[lab-measured] Bi (rhombohedral): Debye temperature = 117 K
[lab-measured] Bi (from heat capacity near half the Debye temperature, calorimetric): Debye temperature = 120 K
[lab-measured] Be (Debye fit to heat capacity where Cv is about half the Dulong-Petit value, calorimetric): Debye temperature = 1000 K
[lab-measured] CdI2 (P-3m1, CdI2 type, Hill average from single-crystal constants, elastic, 298 K): Debye temperature = 124 K
[lab-measured] Ti2O3 (R-3c, α-Al2O3 type (trigonal), from Hill average moduli, elastic, 296 K): Debye temperature = 692 K
[lab-measured] LaCl3 (from low-temperature heat capacity, calorimetric): Debye temperature = 119 K
[lab-measured] Sn (calorimetric): Debye temperature = 196 K
[lab-measured] Nb0.075Ir0.925: Debye temperature = 416 K
[lab-measured] NaCl (from elastic wave velocities, elastic): Debye temperature = 305 K
[lab-measured] Ni (Debye fit near T = 0.3 theta, calorimetric): Debye temperature = 440 K
[lab-measured] As (from heat capacity near T = half theta, calorimetric): Debye temperature = 275 K
[lab-measured] Zn (chosen to fit specific heat at 100-300 K, calorimetric, 100 to 300 K): Debye temperature = 240 K
[lab-measured] Nb0.062Mo0.251Re0.202Ru0.374Rh0.110 (hcp): Debye temperature = 393 K
[lab-measured] LiBr (Fm-3m, NaCl structure, near 0 K, elastic, 0 K): Debye temperature = 274 K
[lab-measured] InSb (low-temperature limit, near 0 K, calorimetric): Debye temperature = 200 K
[lab-measured] Ba8Al4Ge42 (clathrate, resistivity): Debye temperature = 380 K
[lab-measured] HgTe (F-43m, zinc blende, elastic): Debye temperature = 142 K
[lab-measured] Zn (elastic): Debye temperature = 307 K
[lab-measured] Gd (elastic, 298 K): Debye temperature = 172 K
[lab-measured] Be: Debye temperature = 1390 K
[lab-measured] NaBrO3 (from elastic constants, BrO3 counted as one unit, elastic): Debye temperature = 217 K
[lab-measured] AlSb (F-43m, zincblende, 300 K): Debye temperature = 292 K
[lab-measured] Li (from liquid-helium-range heat capacity, calorimetric): Debye temperature = 344 K
[lab-measured] W (derived from measured sound speeds, elastic): Debye temperature = 349 K
[lab-measured] Ni (from data near half the Debye temperature, calorimetric): Debye temperature = 440 K
[lab-measured] Pb70Bi30 (amorphous, film, vapour-quenched film, calorimetric): Debye temperature = 50 K
[lab-measured] Re (Debye fit near T = 0.3 theta, calorimetric): Debye temperature = 300 K
[lab-measured] Ti2O3 (R-3c, corundum, calorimetric): Debye temperature = 674 K
[lab-measured] Mg3Al2Si3O12 (pyrope, elastic, 298 K): Debye temperature = 788 K
[lab-measured] Cr (from elastic constants, T to 0 K, elastic): Debye temperature = 590 K
[lab-measured] Ba6Gd2Al4O15 (ceramic, about 95% dense ceramic, elastic, 298 K): Debye temperature = 380 K
[lab-measured] Al (isotropic continuum average, elastic): Debye temperature = 413 K